{"formula": "Au (at 10600 nm, 298 K)", "source": "measured", "extinction coefficient": 76}
{"formula": "ReSi1.75 (at 399.9 nm)", "source": "measured", "extinction coefficient": 2.4}
{"formula": "MoSe2 (P63/mmc, at 750 nm, 2H)", "source": "measured", "extinction coefficient": 0.83}
{"formula": "Cr (at 435.8 nm, polished bulk metal)", "source": "measured", "extinction coefficient": 4.2}
{"formula": "Ni (at 640 nm, bulk sample)", "source": "measured", "extinction coefficient": 4.2}
{"formula": "HfSi2 (film, at 13776 nm, polycrystalline film)", "source": "measured", "extinction coefficient": 16}
{"formula": "Au (film, at 2000 nm)", "source": "measured", "extinction coefficient": 11}
{"formula": "NbSi2 (P6222, at 590.4 nm, C40, in the basal plane)", "source": "measured", "extinction coefficient": 3.1}
{"formula": "CrN (film, at 248 nm)", "source": "measured", "extinction coefficient": 1}
{"formula": "NaCl (film, at 56000 nm)", "source": "measured", "extinction coefficient": 4.7}
{"formula": "Cu (film, at 450 nm, thin film deposited in vacuum)", "source": "measured", "extinction coefficient": 2.2}
{"formula": "GaAs (at 885.6 nm)", "source": "measured", "extinction coefficient": 0.0017}
{"formula": "Ge (at 826.6 nm)", "source": "measured", "extinction coefficient": 0.3}
{"formula": "HfSi2 (film, at 590.4 nm, polycrystalline film)", "source": "measured", "extinction coefficient": 2.1}
{"formula": "Zn (at 1650.9 nm, in the basal plane)", "source": "measured", "extinction coefficient": 7.4}
{"formula": "SiO2 (amorphous, at 61.99 nm, glass)", "source": "measured", "extinction coefficient": 0.58}
{"formula": "Nb2O5 (amorphous, film, at 600 nm, sol-gel film, 64 nm thick, no template)", "source": "measured", "extinction coefficient": 0.02}
{"formula": "Ti (film, at 630 nm)", "source": "measured", "extinction coefficient": 3.3}
{"formula": "Au (at 550 nm)", "source": "measured", "extinction coefficient": 2.1}
{"formula": "Ag (film, at 1500 nm, indicative, varies with preparation)", "source": "measured", "extinction coefficient": 11}
{"formula": "Ni (at 540 nm)", "source": "measured", "extinction coefficient": 3.3}
{"formula": "Gd (at 633 nm)", "source": "measured", "extinction coefficient": 3.1}
{"formula": "CdS (film, at 515 nm)", "source": "measured", "extinction coefficient": 0.0029}
{"formula": "Cr (at 1000 nm, 298 K)", "source": "measured", "extinction coefficient": 3.6}
{"formula": "Al (at 632.8 nm)", "source": "measured", "extinction coefficient": 6.9}
{"formula": "SiO (amorphous, at 774.9 nm)", "source": "measured", "extinction coefficient": 0.0015}
{"formula": "Cu (at 589 nm)", "source": "measured", "extinction coefficient": 2.6}
{"formula": "InP (at 193 nm, 298 K)", "source": "measured", "extinction coefficient": 2}
{"formula": "Ba (at 435.8 nm, in vacuum)", "source": "measured", "extinction coefficient": 1.1}
{"formula": "Ag (at 440 nm)", "source": "measured", "extinction coefficient": 2.6}
{"formula": "Au (at 633 nm)", "source": "measured", "extinction coefficient": 3.1}
{"formula": "Pt (film, at 1969 nm)", "source": "measured", "extinction coefficient": 9.8}